compound & method & melting point [°C] \\
\hline
CuCl2 (anhydrous) & experiment & 620 \\
PbBi2S4 (orthorhombic, incongruent) & experiment & 725 \\
AgPO3 (approximate) & experiment & 482 \\
B4C & experiment & 2550 \\
Tl3Bi5 & experiment & 213 \\
PO(NCO)3 & experiment & 5 \\
Y2O3 (approximate) & experiment & 2430 \\
Ca3(BO3)2 (R-3c) & experiment & 1490 \\
InPbI3 (incongruent) & experiment & 318 \\
Bi (trigonal) & experiment & 271 \\
Pt0.798Ir0.202 (20 wt% Ir) & experiment & 1820 \\
Na2Ca3Si6O16 (incongruent) & experiment & 1050 \\
K4Gd2(SO4)5 (congruent) & experiment & 1080 \\
GeO2 & experiment & 1130 \\
SbSn (β, incongruent) & experiment & 425 \\
BeCl2 (reported values disagree) & experiment & 405 \\
AgBr & experiment & 420 \\
Mn (99.99% Mn) & experiment & 1240 \\
Sc & experiment & 1540 \\
Sc2BaO4 (orthorhombic) & experiment & 1900 \\
XeF4 (monoclinic) & experiment & 114 \\
Re2O7 (orthorhombic) & experiment & 296 \\
CaLa2S4 (I-43d, ceramic, cubic Th3P4 type) & experiment & 1810 \\
MnCl2(H2O)4 (monoclinic) & experiment & 58 \\